Reported measurements

compound, source, unit cell
"Ba10(PO4)6(OH)2 (P63/m, apatite)", lab-measured, "a = 10.18 Å, c = 7.73 Å"
Mn2Sb, lab-measured, a = 4.1 Å
Cs2GeTe4 (orthorhombic), lab-measured, "a = 12.6 Å, b = 11.5 Å, c = 7.69 Å"
Cu2CdSnSe4 (tetragonal), lab-measured, a = 5.83 Å
"Au2AlTi (Pm-3m, CsCl type, annealed at 500 C)", lab-measured, a = 3.2 Å
Cu3(AsO4)2 (synthetic monoclinic P21/c), lab-measured, "a = 6.33 Å, b = 8.64 Å, c = 11.31 Å"
"Ag2NiCrF7 (orthorhombic weberite type, 298 K)", lab-measured, "a = 7.3 Å, b = 10.29 Å, c = 7.67 Å"
"FeCuNi2 (fcc, phase formed by annealing FeCu4Ni3 at 650 C)", lab-measured, a = 3.56 Å
"RbNiF3 (cubic, 298 K)", lab-measured, a = 8.2 Å
PbSO4 (anglesite), lab-measured, "a = 8.47 Å, b = 5.39 Å, c = 6.94 Å"
"OsAsTe (arsenopyrite type, 298 K)", lab-measured, c = 6.42 Å
Al(BH4)3 (β), lab-measured, "a = 18.02 Å, b = 6.14 Å, c = 6.2 Å"
PbBr2 (PbCl2 type), lab-measured, "a = 4.72 Å, b = 8.04 Å, c = 9.52 Å"
"CuFeSe2 (I-42d, eskebornite)", lab-measured, "a = 5.52 Å, c = 11.05 Å"
"Co3Sn2 (P63/mmc, high-temperature, Ni2In type)", lab-measured, "a = 4.11 Å, c = 5.18 Å"
"Mo2O0.4N1.2 (powder, cubic γ-Mo2N type)", lab-measured, a = 4.2 Å
"Nb3MnAl2C (Fd-3m, eta (filled Ti2Ni type))", lab-measured, a = 11.69 Å
"Ba3WO6 (J2_1 type, pseudocubic face-centred cell)", lab-measured, a = 8.61 Å
"FeTe0.5Se0.5 (P4/nmm, powder, tetragonal PbO type)", lab-measured, "a = 3.79 Å, c = 6.01 Å"
Ni2GaGe (orthorhombic), lab-measured, "a = 3.92 Å, b = 12.08 Å, c = 11.03 Å"
"PtSnS (bowlesite, orthorhombic)", lab-measured, "a = 6.12 Å, b = 6.12 Å, c = 6.1 Å"
Er2Si2O7 (D-type), lab-measured, "a = 5.59 Å, b = 10.79 Å, c = 4.69 Å"
"Ni12P5 (powder, LT, Ni12P5 type)", lab-measured, c = 5.07 Å
Al2SiO5 (kyanite), lab-measured, "a = 7.1 Å, c = 5.6 Å"